{"formula": "Nd (Im-3m, β, bcc, high-temperature phase, actual measurement temperature unclear)", "source": "measured", "density [g/cm³]": 6.8}